Experiments find that Mo (bcc) has a Poisson's ratio of 0.3. Experiment gives SiC (298 K) a Poisson's ratio of 0.22. Experiment gives Pb (polycrystal, fcc) a Poisson's ratio of 0.41. Experiments find that LiH (polycrystal, 7Li isotope, Voigt average of single-crystal constants, 298 K) has a Poisson's ratio of 0.089. Experiments find that Al2O3 (R-3c, polycrystal, corundum, 298 K) has a Poisson's ratio of 0.24. Experiments find that Si ((111) face) has a Poisson's ratio of 0.26. Experiments find that PbTe (Fm-3m, rock salt) has a Poisson's ratio of 0.28. Experiment gives Cu3Sn (298 K) a Poisson's ratio of 0.3. Experiments find that Ni (polycrystal, soft nickel, 298 K) has a Poisson's ratio of 0.31. Experiments find that Ag (cubic, 298 K) has a Poisson's ratio of 0.37. Experiment gives Ag (approximate) a Poisson's ratio of 0.37. Experiment gives LiBaF3 (Hill average of single-crystal constants, 293 K) a Poisson's ratio of 0.24.